Values from experiment

Measurements on Co5(OH)6(SO4)2 (dehydrated cobalt hydroxysulfate I, green cobalt hydroxybromide type, disordered interlayer) yield a unit cell of a = 3.15 Å.